Cs2NaYbCl6 (for Yb, 45 to 100 K) by measurement -> effective paramagnetic moment 4.5 μB
NaVF3 (distorted perovskite, for V) by measurement -> effective paramagnetic moment 3.7 μB
CrSO4(H2O)6 (for Cr, 80 K) by measurement -> effective paramagnetic moment 4.8 μB
CoCl2(H2O)6 (for Co) by measurement -> effective paramagnetic moment 4.9 μB